Experimental results

composition & method & density [kg/m³] \\
\hline
NaClO4 & experiment & 2530 \\
LiNbO3 (R3c) & experiment & 4640 \\
PbO2 (Pbcn, α) & experiment & 9530 \\
Cu & experiment & 8907 \\